composition	heat of adsorption (measured) [kcal/mol]
NiO (outgassed catalyst surface, for acetone, 298 K)	11
W ((110) face, bcc, for N)	155